Titanium monosilicide is a metallic conductor, and has no bandgap.

Ni0.3333TiS2 is a metallic conductor, and has no bandgap.

Dizinc titanate is characterized by a bandgap of 3.44 eV.

The bandgap of La5Ti2AgS5O7 is about 2.2 eV.